When Na3LiTi2(Si2O6)2O2(H2O)2 (lintisite) is measured, the unit cell is a = 28.58 Å, b = 8.6 Å, c = 5.22 Å.
When MnLa4S7 (Ce6Al3.33S14 type) is measured, the unit cell is a = 10.33 Å, c = 5.751 Å.
When UO2 (uraninite) is measured, the unit cell is a = 5.47 Å.
Researchers measured ZrMn2 (hexagonal) and found that its unit cell is a = 5.039 Å, c = 8.24 Å.
When Cu2MnAl (cubic, CaF2-related) is measured, the unit cell is a = 5.9 Å.
When KZnF3 (Pm-3m, cubic perovskite) is measured, the unit cell is a = 4.058 Å.
Researchers measured Na2SiO3 and found that its unit cell is a = 10.43 Å, b = 6.02 Å, c = 4.81 Å.
When In2Te3 (Phase II, Imm2) is measured, the unit cell is a = 4.358 Å, c = 6.163 Å.
Researchers measured BaMnF4 (A2_1am setting) and found that its unit cell is a = 5.984 Å, b = 15.098 Å, c = 4.222 Å.
When UB2 (P6/mmm, AlB2 type) is measured, the unit cell is a = 3.133 Å, c = 3.987 Å.
When Sr(Sc0.5Os0.5)O3 (perovskite, (NH4)3FeF6 type) is measured, the unit cell is a = 8.02 Å.
When MgGa1.6Fe0.4O4 (Fd-3m, polycrystal, spinel, slowly cooled) is measured, the unit cell is a = 8.286 Å.
When Li0.0625V2O5 (subcell value; ordered supercell is 8 times this along c) is measured, the unit cell is c = 4.374 Å.
When NbO2F (Pm-3m, ReO3 type) is measured, the unit cell is a = 3.885 Å.
When Yb5Si3 (P63/mcm, Mn5Si3 type) is measured, the unit cell is a = 8.23 Å, c = 6.19 Å.
When AgGaGeS4 (orthorhombic) is measured, the unit cell is c = 6.884 Å.
When Na6FeAl4Si8O26 (naujakasite) is measured, the unit cell is a = 15.04 Å, b = 7.99 Å, c = 10.49 Å.
When Fe3C (cementite, D0_11) is measured, the unit cell is a = 4.524 Å, b = 5.088 Å, c = 6.743 Å.
Researchers measured CuCl2(NH3)2 (ammineite) and found that its unit cell is a = 7.688 Å, b = 10.645 Å, c = 5.736 Å.
Researchers measured CeHg (Pm-3m, CsCl type, 298 K) and found that its unit cell is a = 3.815 Å.
When Fe6Al3(OH)18Na(SO4)2(H2O)12 (R-3, nikischerite) is measured, the unit cell is a = 9.347 Å, c = 33 Å.
Researchers measured Na0.95Li0.15(Ni0.15Mn0.55Co0.1)O2 (R-3m, NaFeO2 type, electrochemically Na-exchanged) and found that its unit cell is a = 2.954 Å, c = 16.119 Å.
Researchers measured CaTa4O11 (P6322, powder) and found that its unit cell is a = 6.213 Å, c = 12.265 Å.
When NbN0.988 (Fm-3m, polycrystal, delta, B1 (rock-salt)) is measured, the unit cell is a = 4.373 Å.
Researchers measured VBe2 (hexagonal) and found that its unit cell is a = 4.399 Å, c = 7.145 Å.
When Co0.8Ru0.2 (Fm-3m, cF4) is measured, the unit cell is a = 3.592 Å.
Researchers measured CsNiPdF5 (orthorhombic) and found that its unit cell is a = 6.499 Å, b = 7.504 Å, c = 10.575 Å.
Researchers measured AuPb2BiTe2S3 (buckhornite) and found that its unit cell is b = 12.308 Å.
Researchers measured Mo17O47 (orthorhombic) and found that its unit cell is a = 21.615 Å, b = 19.632 Å, c = 3.951 Å.
When Dy3Co2Ge4 (Tb3Co2Ge4 type, monoclinic, gamma = 107.83 deg) is measured, the unit cell is a = 10.59 Å, c = 4.135 Å.
Researchers measured Zn (P63/mmc, hcp, 298 K) and found that its unit cell is a = 2.66 Å, c = 4.94 Å.
When KMnF3 (perovskite, cubic or pseudocubic cell, 298 K) is measured, the unit cell is a = 4.19 Å.